Reported measurements

- Nd (5p, doublet not resolved, for Nd): core-level binding energy (measured) 21.1 eV
- Cu (2p3/2 (L3), for Cu): core-level binding energy (measured) 933 eV